formula & method & spontaneous polarisation [μC/cm²] \\
\hline
BiFeO3 (ceramic, saturated polarisation, approximate, unoriented ceramic, 298 K) & experiment & 40 \\
SrBi2Ta2O9 (film, layered perovskite, approximate value) & experiment & 10 \\
BiFeO3 (film, film on SrTiO3 (111), along [111], 298 K) & experiment & 100 \\
LuFeO3 (P63cm, film, hexagonal, on Pt(111)/Al2O3(001), 298 K) & experiment & 6.5 \\
KIO3 (along c, 298 K) & experiment & 0.3 \\
PbZr0.58Ti0.42O3 (film, rhombohedral perovskite, saturation polarisation, sputtered film annealed at 550 C) & experiment & 50 \\
LiTaO3 (lithium niobate type) & experiment & 50 \\
SbSI (approximate value, at the ferroelectric phase transition) & experiment & 15 \\